compound & method & melting point [K] \\
\hline
CaFe2O4 & experiment & 1522 \\
Eu2(WO4)3 (C2/c, monoclinic) & experiment & 1438 \\
CuAu (fcc) & experiment & 1184 \\
Si0.5Ge0.5 (approximate solidus, melts to solid plus liquid) & experiment & 1380 \\
Zn64.2Mg26.4Ho9.4 (icosahedral quasicrystal) & experiment & 863 \\
TaC (fcc) & experiment & 4144 \\
SnCl2 & experiment & 521 \\
YbB6 (complex melting behaviour) & experiment & 2643 \\
Kr (fcc) & experiment & 115.9 \\
Eu (Im-3m, bcc) & experiment & 1091 \\
GaCl3 (GaCl3 type) & experiment & 351 \\
CaO & experiment & 3183 \\
Mn2SiO4 (orthorhombic) & experiment & 1600 \\
LiH (approximate value) & experiment & 960 \\
Ca2MgSi2O7 (congruent) & experiment & 1727 \\
CuInTe2 (I-42d, chalcopyrite) & experiment & 1050 \\